{"formula": "SiO2 (c II, crystalline form stable below 848 K, 298.15 K)", "source": "measured", "standard entropy [J/(mol K)]": 41.46}
{"formula": "Tl (P63/mmc, α, hcp, 298 K)", "source": "measured", "standard entropy [J/(mol K)]": 64.18}
{"formula": "Zr(SO4)2 (298.15 K)", "source": "measured", "standard entropy [J/(mol K)]": 133.05}
{"formula": "RbBrO3 (298 K)", "source": "measured", "standard entropy [J/(mol K)]": 161.1}
{"formula": "Ca3(PO4)2 (α, 298.15 K)", "source": "measured", "standard entropy [J/(mol K)]": 241}
{"formula": "Ca3Al2(OH)12 (hydrogarnet, 298 K)", "source": "measured", "standard entropy [J/(mol K)]": 422}
{"formula": "Cs2U4O12 (298.15 K)", "source": "measured", "standard entropy [J/(mol K)]": 526.4}
{"formula": "ScN (298.15 K)", "source": "measured", "standard entropy [J/(mol K)]": 29.7}
{"formula": "Na2SO4(H2O)10 (298 K)", "source": "measured", "standard entropy [J/(mol K)]": 592}
{"formula": "Ag2FeGeSe4 (first of two phase regions, 298 K)", "source": "measured", "standard entropy [J/(mol K)]": 307}
{"formula": "Na2SO4(H2O)10 (298 K)", "source": "measured", "standard entropy [J/(mol K)]": 585.6}
{"formula": "Tb (P63/mmc, hcp, 298 K)", "source": "measured", "standard entropy [J/(mol K)]": 73.5}
{"formula": "MgO (Fm-3m, periclase, 298 K)", "source": "measured", "standard entropy [J/(mol K)]": 26}
{"formula": "In (298 K)", "source": "measured", "standard entropy [J/(mol K)]": 57.8}
{"formula": "U (298 K)", "source": "measured", "standard entropy [J/(mol K)]": 50.17}
{"formula": "Se (hexagonal, black, 298 K)", "source": "measured", "standard entropy [J/(mol K)]": 42.4}
{"formula": "Li2CO3 (298.15 K)", "source": "measured", "standard entropy [J/(mol K)]": 90.17}
{"formula": "AlO(OH) (diaspore, 298 K)", "source": "measured", "standard entropy [J/(mol K)]": 35.33}
{"formula": "Fe1.04Se (β, 298.15 K)", "source": "measured", "standard entropy [J/(mol K)]": 72.1}
{"formula": "CsI (298 K)", "source": "measured", "standard entropy [J/(mol K)]": 126}
{"formula": "Fe0.95O (wüstite, 298 K)", "source": "measured", "standard entropy [J/(mol K)]": 57.59}
{"formula": "Ag2S (α orthorhombic, 298.15 K)", "source": "measured", "standard entropy [J/(mol K)]": 144.01}
{"formula": "BaCO3 (298 K)", "source": "measured", "standard entropy [J/(mol K)]": 112.13}